Reported measurements

Researchers measured CsCl (Pm-3m, CsCl type, Hill average from single-crystal constants, 286 K) and found that its longitudinal speed of sound is 2.82 km/s.

Researchers measured Na2Al2Si3O10(H2O)2 (natrolite, along [100]) and found that its longitudinal speed of sound is 5.64 km/s.

When KMg3AlSi3O10(OH)2 (phlogopite, sample of density 2.82 g/cm3, along [001]) is measured, the longitudinal speed of sound is 4.26 km/s.

Researchers measured Mg2SiO4 (forsterite, along [011]) and found that its longitudinal speed of sound is 8.125 km/s.

Researchers measured SiO2 (quartz, isotropic polycrystalline average) and found that its longitudinal speed of sound is 6.06 km/s.

When NaCl (Fm-3m, halite, isotropic average from elastic moduli, 298 K) is measured, the longitudinal speed of sound is 4.51 km/s.

When NaCl (Fm-3m, rock salt, Hill average of measured single-crystal constants, 295 K) is measured, the longitudinal speed of sound is 4.539 km/s.

Researchers measured AlSb (F-43m, zincblende, along [110]) and found that its longitudinal speed of sound is 4.99 km/s.

When (Mg0.61Fe0.36Ca0.03)3Al2Si3O12 (garnet) is measured, the longitudinal speed of sound is 8.84 km/s.

When MgO (298 K) is measured, the longitudinal speed of sound is 9.5 km/s.

Researchers measured Mg and found that its longitudinal speed of sound is 5.77 km/s.

When B4C (ceramic, hot-pressed, 99.5% dense) is measured, the longitudinal speed of sound is 13.9 km/s.